Values from experiment

- LiTaO3 (constant electric field, 298 K): elastic constant C66 (experimental) 93 GPa
- Li2B4O7 (tetragonal (4mm)): elastic constant C66 (experimental) 46.7 GPa
- CaMoO4 (tetragonal, 298 K): elastic constant C66 (experimental) 45.1 GPa
- SiO2 (alpha quartz): elastic constant C66 (experimental) 39.88 GPa
- CaCO3 (R-3c, calcite): elastic constant C66 (experimental) 43.7 GPa
- BaSO4 (barite, 298 K): elastic constant C66 (experimental) 27.7 GPa